Values from experiment

compound	refractive index (measured)
KAlSi3O8 (C2/m, at 589 nm, monoclinic feldspar (orthoclase), middle principal value)	1.5226
Cs2Mg(SO4)2(H2O)6 (at 656 nm, greatest principal value)	1.4892
MgCl2(H2O)6 (at 589 nm, monoclinic, least principal value, 298 K)	1.495
Ta2O5 (film, at 546 nm)	2.3
ZnS (P63mc, at 1000 nm, wurtzite, along c)	2.301
LiNbO3 (R3c, at 633 nm, congruent composition, along c)	2.203
NaAl(AsO4)F (at 589 nm, durangite, greatest principal value)	1.712
CdS (film, at 600 nm)	2.01